Ag0.17Au0.83 (198Au tracer, for Au, 985 to 1274 K) by measurement -> activation energy of diffusion 180 kJ/mol
Fe (γ, for Ni) by measurement -> activation energy of diffusion 279 kJ/mol
Al (for Al, 600 to 700 K) by measurement -> activation energy of diffusion 128 kJ/mol
Th (polycrystal, β, for Ni, 1613 to 1898 K) by measurement -> activation energy of diffusion 38 kJ/mol
Pd (dilute hydrogen, for H, 533 to 913 K) by measurement -> activation energy of diffusion 22 kJ/mol
Al2O3 (α, undoped, lattice diffusion, for O) by measurement -> activation energy of diffusion 630 kJ/mol
CoO (for S, 1273 to 1363 K) by measurement -> activation energy of diffusion 244 kJ/mol
TbPO4 (I41/amd, zircon structure, 3He, synthetic, for He) by measurement -> activation energy of diffusion 125 kJ/mol
Au (for Fe, 973 to 1323 K) by measurement -> activation energy of diffusion 173 kJ/mol
Al (Fm-3m, fcc, self-diffusion, for Al) by measurement -> activation energy of diffusion 144 kJ/mol
Mg2SiO4 (forsterite, Fe-Mg interdiffusion, for Fe-Mg, along b, 1473 to 1673 K) by measurement -> activation energy of diffusion 331 kJ/mol
Cu0.997Sb0.003 (polycrystal, for Cu, 1005 to 1145 K) by measurement -> activation energy of diffusion 200 kJ/mol
La (Fm-3m, β (fcc, A1), for La, 923 to 1123 K) by measurement -> activation energy of diffusion 189 kJ/mol
W (bcc, for H, 270 to 2500 K) by measurement -> activation energy of diffusion 40 kJ/mol
UO2 (for N, 1273 to 1873 K) by measurement -> activation energy of diffusion 140 kJ/mol
ZrO2 (cubic, cubic zirconia, for Zr) by measurement -> activation energy of diffusion 423 kJ/mol
Mg (P63/mmc, hcp, self-diffusion, for Mg, in the basal plane) by measurement -> activation energy of diffusion 136 kJ/mol
SiO2 (amorphous, vitreous, molecular diffusion, for D = D0 T exp(-Q/RT), for N2) by measurement -> activation energy of diffusion 110 kJ/mol
Ba (chemical diffusion, dilute solute, for H, 473 to 893 K) by measurement -> activation energy of diffusion 19 kJ/mol
CoTi (interdiffusion, 46-50 at% Ti, for Co-Ti, 1173 to 1413 K) by measurement -> activation energy of diffusion 173 kJ/mol
UO2 (for Xe, 1338 to 1573 K) by measurement -> activation energy of diffusion 461 kJ/mol
Cu (polycrystal, for Lu, 1130 to 1283 K) by measurement -> activation energy of diffusion 110 kJ/mol
Ca2MgSi2O7 (akermanite, tracer, in N2, for Ba, along c, 1373 to 1573 K) by measurement -> activation energy of diffusion 290 kJ/mol
Al (for Ge, 674 to 926 K) by measurement -> activation energy of diffusion 121 kJ/mol